## SiO2 (quartz, 298 K)
Measured results
formation enthalpy: -911 kJ/mol

## Ba(OH)2 (298 K)
Measured results
formation enthalpy: -945 kJ/mol

## CdTe (298 K)
Measured results
formation enthalpy: -99.6 kJ/mol

## LaCl3 (298 K)
Measured results
formation enthalpy: -1105 kJ/mol

## C (Fd-3m, diamond, 298 K)
Measured results
formation enthalpy: 2.07 kJ/mol

## ZnCl2 (298 K)
Measured results
formation enthalpy: -416 kJ/mol

## PuF4 (298 K)
Measured results
formation enthalpy: -1850 kJ/mol

## Cu2O (Pn-3m, cuprite, 298 K)
Measured results
formation enthalpy: -168.6 kJ/mol